The valence and conduction bands of Ga2Te3 are separated by around 1.1 eV.

AgGaSe2 and Li3GaN2 have band gaps of 1.8 and 4.15 eV, respectively.

Ca5Ga2Sb6 is known to have a band gap of 0.43 eV.